Experimental results

In the laboratory, Te2Cl (Pnma, X-ray density) shows a density of 5.1 g/cm³.

In the laboratory, MnTiO3 (pyrophanite) shows a density of 4.5 g/cm³.

In the laboratory, As2S3 (P21/c, orpiment, specific gravity) shows a density of 3.5 g/cm³.

In the laboratory, KCl0.618Br0.382 (Fm-3m, rock salt, X-ray density, 298 K) shows a density of 2.3 g/cm³.

In the laboratory, Ba(Ba0.5Re0.5)O3 (perovskite-type) shows a density of 7.4 g/cm³.

According to lab measurements, Sc(NO3)3(H2O)3 (monoclinic) has a density of 2 g/cm³.

In the laboratory, NpBr3 (hexagonal) shows a density of 6.6 g/cm³.

According to lab measurements, Na2CrO4 (Pnna, orthorhombic) has a density of 2.7 g/cm³.

In the laboratory, LiEu4(BN2)3 (cubic) shows a density of 5.9 g/cm³.

According to lab measurements, P (red-II) has a density of 2.3 g/cm³.

According to lab measurements, CuSO4(H2O)5 (particle specific gravity) has a density of 2.3 g/cm³.

According to lab measurements, NaBr (Fm-3m, B1) has a density of 3.2 g/cm³.

According to lab measurements, Mg6Fe2(CO3)(OH)16(H2O)4 (P63/mmc, sjögrenite, from X-ray cell) has a density of 2.1 g/cm³.

According to lab measurements, Yb2Se3 has a density of 7.3 g/cm³.

In the laboratory, Mn3(PO4)2 shows a density of 3.8 g/cm³.

In the laboratory, Cs6C60 (Im-3, bcc) shows a density of 3.1 g/cm³.

According to lab measurements, Al2O3 (rhombohedral) has a density of 4 g/cm³.

In the laboratory, PbS (galena, specific gravity of mineral) shows a density of 7.5 g/cm³.

According to lab measurements, Nb (99.53 wt% Nb, 0.35 wt% Ta, 293 K) has a density of 8.6 g/cm³.

In the laboratory, Li3P (Na3As type, 298 K) shows a density of 1.4 g/cm³.

According to lab measurements, La2O2S (P-3m1, hexagonal) has a density of 5.7 g/cm³.

According to lab measurements, ZrBr3 (P63/mcm, hexagonal) has a density of 4.5 g/cm³.

According to lab measurements, CaCl2 (Pnnm, hydrophilite, synthetic) has a density of 2.2 g/cm³.

In the laboratory, Ce2(SO4)3(H2O)8 (orthorhombic) shows a density of 2.9 g/cm³.